Measured properties

## Gd (P63/mmc, hcp, 298 K)
Measured results
unit cell: a = 3.62 Å, c = 5.75 Å

## Ag2Te (α, cubic)
Measured results
unit cell: a = 6.57 Å

## La4Cl9I3 (P63/m, powder)
Measured results
unit cell: a = 15.38 Å, c = 4.46 Å

## VO2 (monoclinic, low-temperature, 298 K)
Measured results
unit cell: c = 5.38 Å

## EuSO4 (powder)
Measured results
unit cell: b = 5.36 Å

## Ba2GeS4 (orthorhombic)
Measured results
unit cell: c = 12.22 Å

## YMnO3 (orthorhombic perovskite (high-pressure phase), quenched from high pressure)
Measured results
unit cell: a = 5.26 Å

## TiSb (P63/mmc, B8)
Measured results
unit cell: c = 6.29 Å

## YbOI (P4/nmm, powder, PbFCl type)
Measured results
unit cell: a = 3.87 Å, c = 9.16 Å

## Er2O2SO4 (powder, orthorhombic)
Measured results
unit cell: b = 4 Å

## ZrAs0.95 (P63/mmc, TiAs type)
Measured results
unit cell: a = 3.8 Å, c = 12.86 Å

## CrSBr (FeOCl-type structure assignment uncertain)
Measured results
unit cell: a = 4.78 Å, b = 3.52 Å, c = 7.98 Å

## NaWO3 (Pm-3m, perovskite)
Measured results
unit cell: a = 3.83 Å

## BaCa2Ho5Y5O18 (P63, M3Ln10O18 type)
Measured results
unit cell: a = 17.77 Å, c = 3.38 Å

## PdTi2 (I4/mmm, C11b)
Measured results
unit cell: a = 3.09 Å, c = 10.08 Å

## NbN (cubic NbN III, nitrogen-deficient, 11.8-12.4% N)
Measured results
unit cell: a = 4.39 Å

## CeFeNi4
Measured results
unit cell: a = 4.92 Å, c = 4.03 Å

## HAl11O17 (P63/mmc, β-alumina, nearly stoichiometric, somewhat defective, from thermal decomposition of ammonium β-alumina)
Measured results
unit cell: c = 22.66 Å

## RuBr3 (P6322)
Measured results
unit cell: a = 12.92 Å, c = 5.86 Å

## PbAsSbS4 (twinnite, orthorhombic)
Measured results
unit cell: b = 7.96 Å, c = 8.51 Å

## Ce3Te4 (I-43d, Th3P4 type)
Measured results
unit cell: a = 9.55 Å

## ZrC0.8 (film)
Measured results
unit cell: a = 4.7 Å

## FeCO3 (R-3c, calcite type)
Measured results
unit cell: a = 4.69 Å, c = 15.38 Å

## Cu31S16 (djurleite, orthorhombic cell, twinned crystals)
Measured results
unit cell: a = 26.92 Å, b = 15.71 Å, c = 13.56 Å

## GaSn4 (P6/mmm, HgSn6 type, metastable)
Measured results
unit cell: a = 3.14 Å, c = 2.92 Å

## CaMg(AsO4)F (tilasite)
Measured results
unit cell: a = 6.69 Å, b = 8.94 Å, c = 7.57 Å

## LiBi (α)
Measured results
unit cell: a = 3.37 Å, c = 4.26 Å

## Th (Fm-3m, fcc)
Measured results
unit cell: a = 5.05 Å

## Co3Sn2S2 (rhombohedral, 123 K)
Measured results
unit cell: a = 5.36 Å, c = 13.14 Å

## BaPd2Sb2 (I4/mmm, ThCr2Si2 type)
Measured results
unit cell: a = 4.72 Å, c = 10.77 Å

## SrNaPO4 (P-3m1)
Measured results
unit cell: a = 5.49 Å, c = 7.37 Å

## CaGe (CrB type (Bf))
Measured results
unit cell: a = 4.58 Å, b = 10.85 Å, c = 4 Å